composition, source, heat of fusion [kcal/mol]
Li2HfCl6, experimental, 8.8
KCl, experimental, 6.41
Si, experimental, 11.1
Sc (β), experimental, 3.369